Experimental results

When SnO (film, 3d5/2, air-formed oxide on Sn film, fitted sub-peak, for Sn) is measured, the core-level binding energy is 486.4 eV.
Researchers measured RbPdF3 (cubic perovskite, 4p1/2+3/2, unresolved, for Rb) and found that its core-level binding energy is 13.8 eV.
When Sn (film, 3d5/2, for Sn) is measured, the core-level binding energy is 485 eV.
When ErSb (4f, final state 3M10, relative to Fermi level, for Er) is measured, the core-level binding energy is 10.2 eV.